Laboratory data

[experimental] SiC (R3m, 15R, indirect, exciton energy gap (exciton binding energy not added), low temperature, optical absorption and luminescence): band gap = 2.99 eV
[experimental] Ag8GeS6: band gap = 1.4 eV
[experimental] CuFeS2 (I-42d, chalcopyrite, 298 K): band gap = 0.53 eV
[experimental] C (Fd-3m, diamond, natural diamond): band gap = 5.45 eV
[experimental] GaN (F-43m, zinc blende, direct, 0 K): band gap = 3.28 eV
[experimental] B (300 K): band gap = 1.5 eV
[experimental] InSb (listed for detector operating at 77 K): band gap = 0.22 eV
[experimental] LiF (conduction band bottom, from excitonic interpretation of spectrum, optical absorption): band gap = 13.6 eV
[experimental] HgS (vermillion (red)): band gap = 2.0 eV
[experimental] In0.485Ga0.515P (direct, approximate value, lattice-matched to GaAs): band gap = 1.9 eV
[experimental] Ga0.39In0.61As (polycrystal, direct, n = 5e16 to 2.5e18 cm-3, photoconductivity, 300 K): band gap = 0.64 eV
[experimental] Cu3SbSe4 (electrical measurements): band gap = 0.37 eV
[experimental] InAs (F-43m, zincblende, 300 K): band gap = 0.35 eV
[experimental] WSe2 (film, bilayer on epitaxial graphene/SiC, quasiparticle gap, scanning tunneling spectroscopy, 4 K): band gap = 1.64 eV
[experimental] BaCuSF (P4/nmm, bulk sample, undoped, 298 K): band gap = 3.2 eV
[experimental] CdTe (cubic, 298 K): band gap = 1.5 eV
[experimental] Ta2O5 (tetragonal): band gap = 3.8 eV
[experimental] GaN (film, Mg-doped p-type MBE layer, strained, photoreflectance, 4 K): band gap = 3.5 eV
[experimental] InSb (film, extrapolated to 0 K from Hall data above 275 K, epilayer on GaAs, intrinsic carrier activation, 0 K): band gap = 0.23 eV
[experimental] Bi14W2O27 (powder): band gap = 2.8 eV
[experimental] GaFeO3 (approximate value, photocatalyst powder): band gap = 2.7 eV
[experimental] CuIn3Se5 (ordered vacancy compound): band gap = 1.21 eV
[experimental] BeO (average over anisotropy, 300 K): band gap = 10.5 eV
[experimental] GaAs (minimum gap): band gap = 1.52 eV